Reported measurements

Q: What refractive index has been measured for BaCrO4 (Pnma, at 589 nm, middle principal value)?
A: 1.824.